Bi2Te2Se
Bandgap: 0.3 eV

BiI3
Bandgap: 1.7 eV